MnO (at 589 nm, 298 K) | experimental | refractive index 2.16
NaH2PO4(H2O)2 (at 671 nm, middle principal value) | experimental | refractive index 1.46
KB5O8(H2O)4 (at 500 nm, orthorhombic, least principal value, 293 K) | experimental | refractive index 1.4251
As2Se3 (amorphous) | experimental | refractive index 2.81
CaCO3 (R-3c, calcite, green light, in the basal plane) | experimental | refractive index 1.662
LiNbO3 (at 488 nm) | experimental | refractive index 2.259
Zr(NO3)4(H2O)5 (at 589 nm, least principal value) | experimental | refractive index 1.6
CsHgCl3 (at 671 nm, orthorhombic, mean index) | experimental | refractive index 1.779
TlBr0.457I0.543 (at 580 nm, KRS-5, smoothed tabulation, 298 K) | experimental | refractive index 2.6239
ZrO2 (P21/c, at 589 nm, baddeleyite, natural mineral, 1.8 wt% HfO2, least principal value) | experimental | refractive index 2.19
FeSiO3 (at 589 nm, orthoferrosilite, single listed index) | experimental | refractive index 1.79
MgFe6Si8O22(OH)2 (at 589 nm, grunerite, middle principal value) | experimental | refractive index 1.709